Experimental results

- Sc2O3 (calculated theoretical (pore-free) density): density (measured) 3.86 g/cm³
- Li (at STP): density (measured) 0.534 g/cm³
- AsSb (allemontite): density (measured) 6 g/cm³
- NH4CaPO4(H2O)7 (monoclinic): density (measured) 1.561 g/cm³
- W (technically pure, 298 K): density (measured) 19.416 g/cm³
- Ru: density (measured) 12.25 g/cm³
- Si3N4 (approximate, crystalline): density (measured) 3.2 g/cm³
- SiO2 (amorphous, film, LPCVD from TEOS + O2 at 700 C): density (measured) 2.2 g/cm³